Values from experiment

Task: give the experimental result for Fe (Im-3m, α (ferrite)).
Answer: Knoop hardness 154 kgf/mm²

Task: give the experimental result for Th0.9U0.1Be13 (100 g load).
Answer: Knoop hardness 1114 kgf/mm²

Q: What Knoop hardness has been measured for SiO2 (quartz, 298 K)?
A: 820 kgf/mm².

Task: give the experimental result for AlAs (F-43m, zincblende).
Answer: Knoop hardness 510 kgf/mm²

Task: give the experimental result for Al2O3 (ceramic, density 3.8 g/cm3).
Answer: Knoop hardness 2500 kgf/mm²

Task: give the experimental result for SiO2 (500 g load, 298 K).
Answer: Knoop hardness 741 kgf/mm²

Q: What Knoop hardness has been measured for KCl (200 g load)?
A: 8 kgf/mm².

Task: give the experimental result for CaF2.
Answer: Knoop hardness 170 kgf/mm²

Q: What Knoop hardness has been measured for Ni (Fm-3m, (001) face, fcc, along [110])?
A: 72 kgf/mm².

Q: What Knoop hardness has been measured for Mo2C ((2-1-10) face, 100 g load, long diagonal 45 deg to c, as-grown, 298 K)?
A: 1680 kgf/mm².

Task: give the experimental result for AuSn.
Answer: Knoop hardness 67 kgf/mm²

Task: give the experimental result for Al2O3 ((01-12) face).
Answer: Knoop hardness 2250 kgf/mm²

Task: give the experimental result for CaF2 (Fm-3m, fluorite, 300 K).
Answer: Knoop hardness 158 kgf/mm²

Q: What Knoop hardness has been measured for BiI3 (hexagonal layered, approximate)?
A: 15 kgf/mm².

Task: give the experimental result for SiC (ceramic, α (mainly 6H), 2 kg load; hot-pressed, Al-based sintering aid).
Answer: Knoop hardness 2100 kgf/mm²

Q: What Knoop hardness has been measured for W (Im-3m, (111) face, bcc, along [1-10])?
A: 390 kgf/mm².

Task: give the experimental result for HfC (Fm-3m, NaCl type).
Answer: Knoop hardness 1870 kgf/mm²

Q: What Knoop hardness has been measured for KBr (along [110])?
A: 5.9 kgf/mm².

Q: What Knoop hardness has been measured for Nb0.6Ti0.4 (annealed, aged at 400 C)?
A: 330 kgf/mm².

Q: What Knoop hardness has been measured for Re (P63/mmc, hcp, annealed rod)?
A: 270 kgf/mm².

Q: What Knoop hardness has been measured for LiF?
A: 100 kgf/mm².

Q: What Knoop hardness has been measured for ZnSe?
A: 105 kgf/mm².

Task: give the experimental result for TiO2 (P42/mnm, rutile).
Answer: Knoop hardness 879 kgf/mm²

Q: What Knoop hardness has been measured for SiC (ceramic, sintered, density 3.10 g/cm3)?
A: 2800 kgf/mm².